formula & method & unit cell \\
\hline
CsNbO3 (orthorhombic) & experiment & a = 7.24 Å, b = 15.13 Å, c = 9.77 Å \\
Sr3.53Pb7.47Te4O23 (cubic) & experiment & a = 16.735 Å \\
Cs4Ge4Se12 (orthorhombic) & experiment & a = 15.193 Å, b = 13.944 Å, c = 12.845 Å \\
(PbSe)1.14(NbSe2)2 (powder, monoclinic misfit layer, PbSe sublattice) & experiment & a = 5.991 Å, b = 6.025 Å, c = 18.752 Å \\
LiMnP (P4/nmm, LiMnP type) & experiment & a = 4.133 Å, c = 5.957 Å \\
Nb3Ge (Pm-3n, A15, CVD, unirradiated, about 76 at% Nb) & experiment & a = 5.143 Å \\
Cu2MnSiSe4 (orthorhombic) & experiment & a = 7.914 Å, b = 6.784 Å, c = 6.502 Å \\
Gd (hexagonal) & experiment & a = 3.636 Å, c = 5.783 Å \\